[experimental] Y1Gd0.9Tm1.1Ga0.75Fe4.25O12 (film, nominal composition, epitaxial garnet film): saturation magnetisation = 0.0157 T